- Ag (for Pt, 1094 to 1232 K): diffusion prefactor D0 (experimental) 1.9 cm²/s
- InAs (for Se, 873 to 1173 K): diffusion prefactor D0 (experimental) 12.55 cm²/s
- Fe2O3 (hematite, self-diffusion, for O, 1173 to 1523 K): diffusion prefactor D0 (experimental) 2.04 cm²/s
- Zr (Im-3m, bcc, for Zr): diffusion prefactor D0 (experimental) 1.3 cm²/s
- Si (for Ge, 1373 to 1573 K): diffusion prefactor D0 (experimental) 7550 cm²/s
- Nb (for O, 313 to 423 K): diffusion prefactor D0 (experimental) 0.02 cm²/s
- Ti (polycrystal, β, high-energy term of two-exponential fit, for V, 1173 to 1813 K): diffusion prefactor D0 (experimental) 3.4 cm²/s
- CdS (substitutional, near 400 C, for Cu, 673 K): diffusion prefactor D0 (experimental) 0.00084 cm²/s
- Ni3Al (Pm-3m, L1_2, for Ge): diffusion prefactor D0 (experimental) 3600 cm²/s
- InAs (surface erosion, for Te): diffusion prefactor D0 (experimental) 3.43e-05 cm²/s
- Nb0.75Ta0.25 (chemical interdiffusion, for Nb, 2273 to 2653 K): diffusion prefactor D0 (experimental) 0.01 cm²/s
- SiO2 (amorphous, Type I vitreous silica, for Na, 443 to 523 K): diffusion prefactor D0 (experimental) 2.1 cm²/s
- FeO1.103 (for Fe): diffusion prefactor D0 (experimental) 0.012 cm²/s
- Au0.8Ni0.2 (for Au, 1068 to 1223 K): diffusion prefactor D0 (experimental) 0.05 cm²/s
- Fe (Fm-3m, polycrystal, γ, for S, 1173 to 1523 K): diffusion prefactor D0 (experimental) 1.7 cm²/s
- Th (Im-3m, β, bcc, for C, 1713 to 1988 K): diffusion prefactor D0 (experimental) 0.022 cm²/s
- Nd (polycrystal, α, for Fe): diffusion prefactor D0 (experimental) 0.0046 cm²/s
- Fe (Im-3m, bcc, activation energy lower below 400 C, for C): diffusion prefactor D0 (experimental) 2.2 cm²/s
- Fe2SiO4 (Fe-Mg interdiffusion, for Mg, along c, 1173 to 1373 K): diffusion prefactor D0 (experimental) 0.015 cm²/s
- InAs (for Sn): diffusion prefactor D0 (experimental) 1.5e-06 cm²/s
- Cd (hcp, for Cd, in the basal plane): diffusion prefactor D0 (experimental) 0.18 cm²/s
- Cu (substitutional impurity, for Au): diffusion prefactor D0 (experimental) 0.69 cm²/s
- Ni (Fm-3m, fcc, for Co, 1073 to 1273 K): diffusion prefactor D0 (experimental) 1.46 cm²/s
- NaCl (for Na): diffusion prefactor D0 (experimental) 32 cm²/s